Reported measurements

Be2SiO4 (at 589 nm, phenakite, least principal value) by measurement -> refractive index 1.656
TiO2 (film, approximate value) by measurement -> refractive index 2.3